Experimental results

| composition | unit cell, experimental |
|---|---|
| HfS2 (along c) | c = 5.856 Å |